Experimental results

compound, source, unit cell
"HoFe10Cr2 (I4/mmm, ThMn12 type)", lab-measured, "a = 8.392 Å, c = 4.73 Å"
"In (I4/mmm, A6 (tetragonal))", lab-measured, c = 4.93 Å
Tl2Ba2CaCu2O8, lab-measured, a = 3.855 Å
"BaSrFe4O8 (P-31m, trigonal)", lab-measured, "a = 5.445 Å, c = 8.102 Å"